Experiment gives Ba0.85Ca0.15Ti0.9Zr0.1O3 (tetragonal, with 0.06 wt% Pr2O3 added) a ferroelectric Curie temperature of 80 °C.

Experiment gives K0.5Na0.5NbO3 a ferroelectric Curie temperature of 393 °C.

Experiment gives LiNbO3 a ferroelectric Curie temperature of 1190 °C.

Experiments find that KNO3 (upper limit of ferroelectric R3m phase) has a ferroelectric Curie temperature of 124 °C.

Experiments find that Tl2Cd2(SO4)3 (cubic phase I to monoclinic phase II) has a ferroelectric Curie temperature of -143 °C.

Experiment gives Bi3.99Ti2.98V0.02O12 (ceramic) a ferroelectric Curie temperature of 679 °C.

Experiments find that Ba4.78Na1.22Nb9.22Ti0.78O30 has a ferroelectric Curie temperature of 405 °C.

Experiment gives RbHSO4 (deuterated crystal) a ferroelectric Curie temperature of -22 °C.

Experiments find that Bi0.5Na0.5TiO3 (ceramic, rhombohedral perovskite) has a ferroelectric Curie temperature of 320 °C.

Experiment gives BaTiO3 (first-order transition, from permittivity at 1 kHz) a ferroelectric Curie temperature of 132 °C.

Experiment gives Ba0.95Ca0.05Ti0.95Zr0.02Sn0.03O3 (ceramic, perovskite) a ferroelectric Curie temperature of 94 °C.

Experiments find that YMnO3 (hexagonal) has a ferroelectric Curie temperature of 1000 °C.

Experiment gives K0.5Na0.5NbO3 (ceramic, tetragonal-cubic transition) a ferroelectric Curie temperature of 440 °C.

Experiments find that BaTiO3 has a ferroelectric Curie temperature of 117 °C.

Experiment gives BaTiO3 (first-order cubic-tetragonal transition) a ferroelectric Curie temperature of 120 °C.

Experiments find that Ba0.95Bi0.025Na0.025TiO3 (ceramic) has a ferroelectric Curie temperature of 126 °C.